- UPb3 (Pm-3m, AuCu3 type): unit cell (lab-measured) a = 4.783 Å
- Ca9B26O34(OH)24Cl4(H2O)13 (pringleite): unit cell (lab-measured) a = 12.759 Å, b = 13.06 Å, c = 9.733 Å
- Li5GeN3 (Ia-3, fluorite-derived): unit cell (lab-measured) a = 9.61 Å
- K2ReCl6 (Fm-3m, K2PtCl6 type (J1_1)): unit cell (lab-measured) a = 9.88 Å